Values from experiment

In the laboratory, C (cubic) shows a transverse speed of sound of 12.3 km/s.
According to lab measurements, MgAl2O4 (Fd-3m, spinel, along [100]) has a transverse speed of sound of 6.57 km/s.